Experiment gives PbMoO4 (I41/a, wulfenite, 298 K) an elastic constant C16 of -15.8 GPa.

Experiment gives SrMoO4 (tetragonal, 298 K) an elastic constant C16 of -12 GPa.

Experiments find that PbMoO4 (I41/a, 298 K) has an elastic constant C16 of -14 GPa.

Experiment gives YLiF4 (tetragonal, 298 K) an elastic constant C16 of -7.7 GPa.

Experiment gives PbMoO4 (tetragonal, 298 K) an elastic constant C16 of -14 GPa.